Laboratory data

Researchers measured HgTlTe2 (tetragonal) and found that its density is 8.35 g/cm³.